Reported measurements

- Nd2Si2O7 (orthorhombic, P212121): unit cell (measured) a = 5.394 Å, b = 12.95 Å, c = 8.72 Å